Experimental results

[measured] Nb0.752Rh0.248 (Pm-3n, A15): unit cell = a = 5.12 Å
[measured] CoGa (Pm-3m, CsCl type): unit cell = a = 2.88 Å
[measured] SrMn3P4O14 (powder, 4 K): unit cell = a = 7.66 Å, b = 7.78 Å, c = 9.64 Å
[measured] Nb0.495Zr0.5 (Im-3m, β (bcc)): unit cell = a = 3.45 Å
[measured] Sr2FeGe2OS6 (tetragonal, 100 K): unit cell = a = 9.42 Å, c = 6.15 Å
[measured] Nb2O5 (H, α-monoclinic): unit cell = c = 19.35 Å
[measured] Mo31Co18Cr51 (R-3, R): unit cell = a = 10.9 Å, c = 19.34 Å
[measured] CaAl2Si2O8 (anorthite): unit cell = a = 8.17 Å, b = 12.87 Å, c = 14.16 Å
[measured] NiU3O10 (pseudo-hexagonal, alpha-UO3 type pseudo-cell, 1/4 formula unit): unit cell = a = 3.78 Å, c = 4.04 Å
[measured] Gd3Ru4Ge13 (Pm-3n, Pr3Rh4Sn13 type): unit cell = a = 8.99 Å
[measured] Ca0.1Sr0.2Ba0.7Fe11.9La0.1O19 (P63/mmc, ceramic, magnetoplumbite): unit cell = a = 5.86 Å, c = 23.11 Å
[measured] Os (hexagonal, 298 K): unit cell = a = 2.74 Å, c = 4.32 Å
[measured] Ni31Si12 (hexagonal): unit cell = a = 6.67 Å, c = 12.29 Å
[measured] P (A17, 293 K): unit cell = a = 3.31 Å
[measured] LaMnO3 (orthorhombic perovskite): unit cell = a = 5.53 Å, b = 5.74 Å
[measured] CeN (Fm-3m, NaCl type): unit cell = a = 5.02 Å